Experimental results

composition, source, Schottky barrier for holes [eV]
"GaAs (vacuum-cleaved surface, with Al, 298 K)", lab-measured, 0.63
"C (Fd-3m, diamond, hydrogen-terminated surface, with Pd)", lab-measured, -0.27